Values from experiment

formula, source, isomer shift [mm/s]
"SrFe4Cr8O19 (4f2 site, relative to Rh, paramagnetic, for Fe, 295 K)", measured, 0.16